Reported measurements

## AgBr (for Mn, 623 to 688 K)
Measured results
activation energy of diffusion: 1.93 eV

## UN (high purity, volume self-diffusion, for U)
Measured results
activation energy of diffusion: 5 eV

## Si (negatively charged hydrogen (H-), for H, 300 to 320 K)
Measured results
activation energy of diffusion: 0.7 eV

## Ge (for Ge, 673 to 1173 K)
Measured results
activation energy of diffusion: 3.0528 eV

## PbI2 (for Pb, 528 to 588 K)
Measured results
activation energy of diffusion: 1.307 eV

## Cu (for Sn)
Measured results
activation energy of diffusion: 1.9514 eV

## MgO (extrinsic, impurity controlled, for Mg, 1273 to 2673 K)
Measured results
activation energy of diffusion: 2.76 eV

## LiNbO3 (congruent composition, ca. 48.6 mol% Li2O, for Ti, 1273 to 1373 K)
Measured results
activation energy of diffusion: 2.2 eV

## Cr (Im-3m, bcc, from Snoek relaxation time, dilute interstitial solute, for N)
Measured results
activation energy of diffusion: 1.19 eV

## InSb (effective diffusion coefficient, alloyed In + 1% S source, for S, 633 to 773 K)
Measured results
activation energy of diffusion: 1.4 eV

## Co (for Co)
Measured results
activation energy of diffusion: 2.6842 eV

## ZrO2 (ceramic, monoclinic, volume diffusion in crystallites, undoped, 300 nm grains, for O, 723 to 1223 K)
Measured results
activation energy of diffusion: 2.29 eV

## Fe (α, for C)
Measured results
activation energy of diffusion: 0.867 eV

## Si (extrinsic, B-doped 2e19 cm-3, for Si, 1143 to 1343 K)
Measured results
activation energy of diffusion: 3.83 eV

## Pb (polycrystal, lattice self-diffusion, for Pb)
Measured results
activation energy of diffusion: 1.1145 eV

## Al (fcc, impurity diffusion, for Cu)
Measured results
activation energy of diffusion: 1.3878 eV